Measured properties

formula, source, piezoelectric coefficient d33 [pC/N]
"PbZr0.4Ti0.6O3 (film, epitaxial film on Nb-doped SrTiO3 (100), mostly c-axis oriented, along c)", measured, 45
"BaTiO3 (ceramic, sintered, made by vat photopolymerization)", measured, 165
"Bi0.5922La0.0378Pb0.37Ga0.0315Fe0.5985Ti0.37O3 (ceramic, perovskite, poled, rhombohedral and tetragonal phases coexist)", measured, 63
"Bi2.5Nd0.5Ti1.5W0.5O9 (ceramic, orthorhombic Aurivillius m=2, poled at 35 kV/cm)", measured, 5